- Al2O3 (sapphire, for Fe, 1573 K): diffusion coefficient (experimental) 2.05e-13 cm²/s
- LiNi0.5Mn1.5O4 (powder, spinel, apparent, composite battery electrode, at Ni3+/Ni4+ redox peak (partly delithiated), for Li): diffusion coefficient (experimental) 2.05e-10 cm²/s